formula, source, linear thermal expansion coefficient [10⁻⁶/K]
GaAs, measured, 5.72
"AlN (ceramic, commercial substrate ceramic)", measured, 4.5
"U3Si2 (tetragonal, 293 to 1223 K)", measured, 14.6
"CoSi2 (Fm-3m, CaF2 type)", measured, 10.1
"AlN (polycrystal, hexagonal, 75 K)", measured, 0.3
"Al0.5Ga0.5PO4 (powder, low-cristobalite, along b)", measured, 22.4
"LiAlSiO4 (β-eucryptite, 298 to 573 K)", measured, -0.5
"Zr5Si4 (approximate value, 473 to 1273 K)", measured, 10
"Al2O3 (ceramic, 298 K)", measured, 6.4
"ZrSiO4 (I41/amd, zircon, in the basal plane)", measured, 2.23
"CaCO3 (R-3c, calcite, along c, 293 to 373 K)", measured, 24
"Al2O3 (R-3c, corundum, in the basal plane, 298 to 1273 K)", measured, 7.9
BeAl2O4 (298 to 773 K), measured, 7.37
"Al2O3 (α, along c, 298 to 573 K)", measured, 8
"YBa2Cu4O8 (polycrystal, average, no preferred orientation, 293 K)", measured, 11
"Eu2O3 (Ia-3, cubic, Mn2O3 type)", measured, 7.02